Measured properties

- LiF: zone-centre LO phonon (experimental) 669 cm⁻¹
- CuBr (F-43m, zincblende): zone-centre LO phonon (experimental) 165 cm⁻¹
- PbTe: zone-centre LO phonon (experimental) 104 cm⁻¹
- KBr: zone-centre LO phonon (experimental) 167 cm⁻¹
- GaN (wurtzite, E1, strain-free bulk): zone-centre LO phonon (experimental) 740.3 cm⁻¹
- NaCl (Fm-3m, NaCl type): zone-centre LO phonon (experimental) 264 cm⁻¹
- SrF2 (Fm-3m, fluorite, 298 K): zone-centre LO phonon (experimental) 395 cm⁻¹
- InP (zincblende): zone-centre LO phonon (experimental) 345 cm⁻¹
- ZnSe (bulk, unstrained): zone-centre LO phonon (experimental) 252.5 cm⁻¹
- CdTe (In-doped): zone-centre LO phonon (experimental) 169 cm⁻¹
- AlSb (strain-free): zone-centre LO phonon (experimental) 341 cm⁻¹
- ZnSe: zone-centre LO phonon (experimental) 252 cm⁻¹
- ZnS (P63mc, wurtzite, A1): zone-centre LO phonon (experimental) 351 cm⁻¹
- AlN (hexagonal, E1): zone-centre LO phonon (experimental) 912 cm⁻¹
- GaAs: zone-centre LO phonon (experimental) 292.1 cm⁻¹
- GaN (α, A1, along c): zone-centre LO phonon (experimental) 740.05 cm⁻¹
- CoO: zone-centre LO phonon (experimental) 546 cm⁻¹
- CdS (hexagonal, 298 K): zone-centre LO phonon (experimental) 302 cm⁻¹
- CsBr: zone-centre LO phonon (experimental) 116 cm⁻¹
- Si (Fd-3m, diamond, substrate under MnSi film, 298 K): zone-centre LO phonon (experimental) 520.5 cm⁻¹
- CdSe0.5Te0.5 (P63mc, wurtzite, CdSe-like mode, average of A1 and E1, 300 K): zone-centre LO phonon (experimental) 194 cm⁻¹
- Al0.54Ga0.46As (GaAs-like mode): zone-centre LO phonon (experimental) 269.8 cm⁻¹
- CdS (bulk, 1LO mode): zone-centre LO phonon (experimental) 305 cm⁻¹
- InP: zone-centre LO phonon (experimental) 345 cm⁻¹